Tl4Sn5S12 (E_g = 1.51 eV) is a semiconductor. With a band gap of approximately 2.38 eV, Ba2SnS5 is a semiconductor. NaK3Sn3Se8 possesses a band gap of around 2.2 eV. E_g(CsInSnS4) = 2.92 eV.